Values from experiment

| composition | refractive index, measured |
|---|---|
| FePO4(H2O)2 (at 589 nm, strengite, biaxial crystal) | 1.72 |
| CaFeSi2O6 (C2/c, at 589 nm, hedenbergite, synthetic end-member, greatest principal value) | 1.755 |
| ZnCl2 (at 589 nm) | 1.687 |
| K2La(NO3)5(H2O)2 (at 647.6 nm, least principal value) | 1.495 |